CsPbCl3 (Pm-3m, cubic perovskite, isotropic Hill average from single-crystal elastic constants, 323 K) | lab-measured | Grüneisen parameter 1.526
CsCl (CsCl type, 200 K) | lab-measured | Grüneisen parameter 2.1
W | lab-measured | Grüneisen parameter 1.55
NaCl | lab-measured | Grüneisen parameter 1.52
CaO | lab-measured | Grüneisen parameter 1.19
MgO | lab-measured | Grüneisen parameter 1.54
Fe2SiO4 (fayalite (olivine)) | lab-measured | Grüneisen parameter 1.21
CaF2 (from thermal expansion, thermal and elastic data, 298 K) | lab-measured | Grüneisen parameter 1.9
Sb2Te3 (rhombohedral, 270 K) | lab-measured | Grüneisen parameter 2.3
Ag (derived from expansion, compressibility and heat capacity) | lab-measured | Grüneisen parameter 2.4
Pd (298 K) | lab-measured | Grüneisen parameter 2.3
GeO2 (amorphous, 293 K) | lab-measured | Grüneisen parameter 0.2
B (β, rhombohedral, high-temperature value) | lab-measured | Grüneisen parameter 1
Al (polycrystal, lattice part, low-temperature limit) | lab-measured | Grüneisen parameter 2.65
Zn (close-packed) | lab-measured | Grüneisen parameter 2
PbSe (Fm-3m, NaCl type) | lab-measured | Grüneisen parameter 1.65
Ca | lab-measured | Grüneisen parameter 1.1
Cd (hexagonal, 298 K) | lab-measured | Grüneisen parameter 2.19
Te (from thermal expansion, bulk modulus and heat capacity) | lab-measured | Grüneisen parameter 1.44
Rh (Fm-3m, fcc) | lab-measured | Grüneisen parameter 2.2
Ni (zero-pressure value) | lab-measured | Grüneisen parameter 1.93
Cs (from expansion, compressibility and heat capacity, 298 K) | lab-measured | Grüneisen parameter 1.29
NaCl (from measured bulk modulus, expansion and heat capacity, 596 K) | lab-measured | Grüneisen parameter 1.655
Sn (tetragonal, 293 K) | lab-measured | Grüneisen parameter 2.2